Measured properties

Task: give the experimental result for LiBi.
Answer: density 7.43 g/cm³

Task: give the experimental result for CuGaTe2 (I-42d, chalcopyrite).
Answer: density 5.87 g/cm³